TlGaSe₂ is a semiconductor. Its band gap is 1.93 eV. Ga₂S₃ (Eg = 2.84 eV) is a semiconductor.